Laboratory data

- CeO2 (Fm-3m, CaF2 structure): unit cell (measured) a = 5.43 Å
- YIrGe2 (YIrGe2 type): unit cell (measured) a = 4.26 Å, b = 15.98 Å, c = 8.81 Å
- Zr0.85Ce0.15O2 (tetragonal, prefired sample, hydrothermally treated at 1400 C): unit cell (measured) a = 5.14 Å, c = 5.23 Å
- KH2PO4 (I-42d, tetragonal): unit cell (measured) a = 7.42 Å, c = 6.97 Å
- KO2 (I4/mmm, C11, CaC2 type, face-centred tetragonal cell): unit cell (measured) a = 5.7 Å
- PrAuPb (P63/mmc, powder, CaIn2 type): unit cell (measured) a = 4.79 Å, c = 7.68 Å
- Os (hP2, 293 K): unit cell (measured) a = 2.74 Å, c = 4.32 Å
- SnSe (β, Cmcm, high-temperature phase, between 800 and 1134 K): unit cell (measured) a = 4.31 Å, b = 11.71 Å
- Fe8.91Ni0.25S10 (pyrrhotite-5C, 100 K): unit cell (measured) a = 11.86 Å, b = 6.86 Å, c = 28.59 Å
- Bi2Sr2Ca2Cu3O10 (orthorhombic Bi-2223): unit cell (measured) a = 5.41 Å, b = 5.39 Å
- Al2Ca (Fd-3m, C15): unit cell (measured) a = 8 Å
- KZn13 (Fm-3c, NaZn13 type): unit cell (measured) a = 12.38 Å
- V3S (β, tetragonal): unit cell (measured) a = 9.38 Å, c = 4.66 Å
- Mg2Al5.3Fe0.5Ca0.2Si4O20H2 (yoderite): unit cell (measured) a = 8.04 Å, b = 5.8 Å, c = 7.35 Å
- Al65.4Cr21.6Si13 (P63/mmc, β, β-Al9Mn3Si type): unit cell (measured) a = 7.6 Å, c = 8.2 Å
- CuPtBiS3 (lisiguangite, natural, about 14% Pd on Pt site): unit cell (measured) a = 7.72 Å, b = 12.84 Å, c = 4.92 Å